The accepted value for the bandgap of diarsenic trioxide is around 4.0 eV. Another example is Ga0.25Al0.75As, with a bandgap of about 2.0 eV. The bandgap of cobalt diarsenide (CoAs2) is 0.35 eV. UAsTe is a metal, with no bandgap. Argon is an insulator whose bandgap is 14.2 eV. Americium has no bandgap: it is a metal.